Reported measurements

Q: What activation energy of ionic conduction has been measured for AgPO3 (amorphous, glassy state, for Ag)?
A: 50 kJ/mol.

Q: What activation energy of ionic conduction has been measured for (CeO2)0.9(Gd2O3)0.1 (Fm-3m, fluorite, for O)?
A: 70 kJ/mol.

Q: What activation energy of ionic conduction has been measured for Li2SO4 (high-temperature phase I, fcc sulphate lattice, for Li)?
A: 33 kJ/mol.

Q: What activation energy of ionic conduction has been measured for Li9.42Si1.02P2.1S9.96O2.04 (Li10GeP2S12 type, for Li)?
A: 23 kJ/mol.

Q: What activation energy of ionic conduction has been measured for CeO2 (Fm-3m, ceramic, fluorite, total conductivity, sintered at 1873 K in dried air, for O)?
A: 62 kJ/mol.